Laboratory data

composition & method & standard entropy [J/(mol K)] \\
\hline
NiCl2 (298 K) & experiment & 98 \\
MgSO4(H2O)7 (epsomite, 298 K) & experiment & 372 \\
Mn3O4 (298 K) & experiment & 156 \\
Ag2CO3 (monoclinic, 298 K) & experiment & 167 \\
Fe3O4 (298 K) & experiment & 152 \\
Ag3AsSe3 (298 K) & experiment & 311 \\
NbO2 (298 K) & experiment & 54 \\
MgCO3 (R-3c, magnesite, 298 K) & experiment & 65 \\
TiC (from free-energy function at 298.15 K, 298.15 K) & experiment & 24 \\
TiF3 (298 K) & experiment & 88 \\
Mo (298 K) & experiment & 29 \\
AgF (298 K) & experiment & 84 \\